Reported measurements

## YLiF4
Measured results
elastic constant C16: -7.7 GPa

## CaMoO4
Measured results
elastic constant C16: 13 GPa

## CaWO4 (tetragonal, 298 K)
Measured results
elastic constant C16: -19 GPa